Laboratory data

formula & method & ferroelectric Curie temperature [°C] \\
\hline
CaBi4Ti4O15 (ceramic) & experiment & 800 \\
KSr2Nb5O15 (P4bm) & experiment & 156 \\
Ba4.35Na1.65Nb9.65Ti0.35O30 & experiment & 495 \\
Bi0.36Pb0.64Sc0.36Ti0.64O3 (ceramic, perovskite, undoped) & experiment & 437 \\
BaTiO3 (film, tetragonal perovskite, capacitance maximum, well-crystallized evaporated films) & experiment & 120 \\
Bi3TiNbO9 (ceramic) & experiment & 940 \\
BaTiO3 (ceramic, without platinum implant, from inflection point of permittivity curve) & experiment & 130 \\
Pb(Ni0.33Nb0.67)O3 & experiment & -120 \\